| Material | Band gap (eV) |
|---|---|
| CsCdTbSe3 | 2.67 |
| CdGeP2 | 1.8 |